Reported measurements

- Gd2(Sn0.25Ti0.25Hf0.25Zr0.25)2O7: thermal conductivity (experimental) 1.58 W/(m K)
- Al2O3 (sapphire, 100 K): thermal conductivity (experimental) 480 W/(m K)
- Ge0.9Sb0.1Te0.9Se0.05S0.05 (polycrystal, lattice part, spark plasma sintered, 10% Sb doped, 728 K): thermal conductivity (experimental) 0.7 W/(m K)
- TiO0.83 (373 K): thermal conductivity (experimental) 2.9 W/(m K)
- Gd3Sc2Ga3O12 (garnet, Nd,Cr-codoped): thermal conductivity (experimental) 6.02 W/(m K)
- Pt (373 K): thermal conductivity (experimental) 72.5 W/(m K)
- Dy2Zr2O7 (ceramic, fluorite, corrected to full density, 473 K): thermal conductivity (experimental) 1.45 W/(m K)
- SiC: thermal conductivity (experimental) 144 W/(m K)
- Ti (P63/mmc, hcp): thermal conductivity (experimental) 21.6 W/(m K)
- C (Fd-3m, diamond, natural type IIa, approximate high value): thermal conductivity (experimental) 2500 W/(m K)
- Ni (film, electroplated): thermal conductivity (experimental) 83.7 W/(m K)
- B (1273 K): thermal conductivity (experimental) 4.8 W/(m K)